Values from experiment

| composition | elastic constant C13 [GPa], lab-measured |
|---|---|
| SiO2 (quartz, 293 K) | 11.9 |
| TiO2 (tetragonal, 4/mmm) | 136 |
| Al2O3 (R-3c, corundum, adiabatic) | 117 |
| MgSiO3 (perovskite) | 139 |
| SiO2 (coesite, 298 K) | 103 |
| H2 (solid, 4.2 K) | 0.05 |
| SiO2 (stishovite, 298 K) | 203 |
| ZnS (hexagonal, 293 K) | 50.9 |
| ZnS (hexagonal, constant electric field, 298 K) | 45.5 |
| Sb (trigonal) | 26.15 |
| Tl (300 K) | 29 |
| PbMoO4 | 52.8 |
| CaMoO4 (tetragonal 4/m) | 44.6 |
| Ti (hexagonal, 298 K) | 66 |
| Zn (hexagonal, 670 K) | 50.2 |
| YNi2B2C (77 K) | 178.1 |